Fe0.2471Ni0.7529 (polycrystal, for Cr, 1298 to 1548 K) by measurement -> diffusion prefactor D0 5 cm²/s
CaS (ceramic, sulfur vapour pressure 80-100 kPa, for S) by measurement -> diffusion prefactor D0 0.0148 cm²/s
Fe (Im-3m, polycrystal, δ, for Co, 1669 to 1773 K) by measurement -> diffusion prefactor D0 5.5 cm²/s
Si (interstitial Fe, best fit of many reported data, for Fe, 273 to 523 K) by measurement -> diffusion prefactor D0 0.001 cm²/s
SiO2 (amorphous, film, for As) by measurement -> diffusion prefactor D0 250 cm²/s
Sn (β, for Sn, in the basal plane) by measurement -> diffusion prefactor D0 10.7 cm²/s
Al0.9832Si0.002Zn0.0148 (polycrystal, for Zn, 673 to 837 K) by measurement -> diffusion prefactor D0 0.33 cm²/s
MgO (for Ba, 1273 to 1998 K) by measurement -> diffusion prefactor D0 0.07 cm²/s
InSb (Q 0.25 eV, for Co) by measurement -> diffusion prefactor D0 1e-07 cm²/s
SiO2 (amorphous, for N2, 973 to 1273 K) by measurement -> diffusion prefactor D0 0.0001 cm²/s
Fe (Fm-3m, γ (fcc), for C) by measurement -> diffusion prefactor D0 0.74 cm²/s
InSb (for Sn, 658 to 785 K) by measurement -> diffusion prefactor D0 5.5e-08 cm²/s
Ti (polycrystal, β, 98.94% pure, for Mo, 1173 to 1373 K) by measurement -> diffusion prefactor D0 0.000282 cm²/s
Fe (for W, 973 to 1173 K) by measurement -> diffusion prefactor D0 69 cm²/s
Si (positive interstitial, from pairing kinetics with boron, for Mn, 287 to 363 K) by measurement -> diffusion prefactor D0 0.0024 cm²/s
SiO2 (amorphous, film, P2O5 vapour source in N2, P about 1e21 cm-3, for P) by measurement -> diffusion prefactor D0 5.7e-05 cm²/s
Nb (deuterium, dilute, for D) by measurement -> diffusion prefactor D0 0.00052 cm²/s
Si (for Bi, 1463 to 1667 K) by measurement -> diffusion prefactor D0 1.08 cm²/s
InP (for P, 1173 to 1273 K) by measurement -> diffusion prefactor D0 7e+10 cm²/s
Pb (Fm-3m, fcc, for Pb, 423 to 593 K) by measurement -> diffusion prefactor D0 0.887 cm²/s
Mo0.16Ni0.84 (polycrystal, for Mo, 1273 to 1623 K) by measurement -> diffusion prefactor D0 1.3 cm²/s
V (protium, absence of trapping, for H) by measurement -> diffusion prefactor D0 0.0003 cm²/s
Pb0.255Tl0.745 (polycrystal, for Pb, 479 to 596 K) by measurement -> diffusion prefactor D0 0.691 cm²/s
Mg (P63/mmc, hcp (A3), for Mg, in the basal plane, 733 to 900 K) by measurement -> diffusion prefactor D0 1.5 cm²/s
Fe (for Mn, 1193 to 1553 K) by measurement -> diffusion prefactor D0 0.16 cm²/s
Fe0.8Mn0.2 (chemical interdiffusion coefficient, for Mn, 1123 to 1573 K) by measurement -> diffusion prefactor D0 0.163 cm²/s
KAlSi3O8 (orthoclase, for Na) by measurement -> diffusion prefactor D0 8.9 cm²/s
U (for Mn, 1060 to 1212 K) by measurement -> diffusion prefactor D0 0.000181 cm²/s
CeO1.8 (for O, 1123 to 1423 K) by measurement -> diffusion prefactor D0 6.2e-06 cm²/s
Pd (dilute hydrogen isotope in solid Pd, for T, 289 to 323 K) by measurement -> diffusion prefactor D0 0.0105 cm²/s
Th (for N, 1118 to 1763 K) by measurement -> diffusion prefactor D0 0.0021 cm²/s
Ca0.67Na0.33Al1.67Si2.33O8 (plagioclase, in air, for Nd, along perpendicular to [010]) by measurement -> diffusion prefactor D0 240 cm²/s